compound & method & density [g/cm³] \\
\hline
Fe0.879Si0.121 (polycrystal, rapidly quenched, 6.5 wt% Si) & experiment & 7.48 \\
LiAlSi2O6 (spodumene (hiddenite)) & experiment & 3.18 \\
Zr (hexagonal, 298 K) & experiment & 6.52 \\
MnS (α, cubic, 298 K) & experiment & 4 \\
NaClO3 (cubic, 298 K) & experiment & 2.485 \\
Al2S3 & experiment & 2.32 \\
TaBe12 (tetragonal) & experiment & 4.18 \\
(NH4)2PtCl6 (cubic, 298 K) & experiment & 3.065 \\
CaO (lime, 298 K) & experiment & 3.349 \\
Gd2LuAl2Ga3O12 (garnet, theoretical density, doped 1 at% Ce) & experiment & 6.88 \\
CoFe2O4 (spinel) & experiment & 5.27 \\
AgCl0.566Br0.434 & experiment & 5.985 \\